Measured properties

composition	bond length (experimental) [Å]
Fe2P2O7 (P1, mean over second six-coordinated metal site, for Fe-O, 298 K)	2.21
Po (cubic, for Po-Po)	3.34
La0.95Sr0.05FeO3 (La-O1 bond, for La-O)	2.4351
Fe(OH)2 (CdX2 type, for Fe-O)	2.139
Ba2Sb (I4/mmm, La2Sb type, for Ba-Sb)	3.52
SrAg2Si2 (I4/mmm, ThCr2Si2 type, for Si-Si)	2.33
Cu(N3)2 (Pnma, mean of 4 neighbours, for Cu-N)	2
Cs4Ni3F10 (Cmce, M-F within face-sharing octahedra, for Ni-F)	2.028
K6V3Mo10O40(H2O)13 (P-43m, α-Keggin-type, central VO4 tetrahedron, for V-O)	1.64
K2S2O7 (mean of 9 K-O, for K-O)	2.89
B2O3 (amorphous, for B-O)	1.375
N2H6SO4 (P212121, S-O(4), uncorrected for riding motion, for S-O)	1.468